[experimental] Ag2CO3 (298 K): standard entropy = 167.5 J/(mol K)
[experimental] FeS2 (Pnnm, marcasite, 298.15 K): standard entropy = 53.9 J/(mol K)
[experimental] NaFeO2 (trigonal, 298 K): standard entropy = 88 J/(mol K)
[experimental] Al2SiO5 (andalusite, 298 K): standard entropy = 92.7 J/(mol K)
[experimental] FeWO4 (ferberite, 298.15 K): standard entropy = 131.8 J/(mol K)
[experimental] NiSO4(H2O)6 (α, green, tetragonal, 298 K): standard entropy = 334.5 J/(mol K)
[experimental] ZnSe (α, 298.15 K): standard entropy = 71.94 J/(mol K)
[experimental] Ta2O5 (298 K): standard entropy = 143 J/(mol K)